Measured properties

- Sm2S3 (I-43d, Th3P4 type): unit cell (measured) a = 8.451 Å
- Ca (Fm-3m, fcc): unit cell (measured) a = 5.565 Å